InMo6Se8 is a metal (E_g = 0 eV).

CuInS2's band gap is 1.53 eV.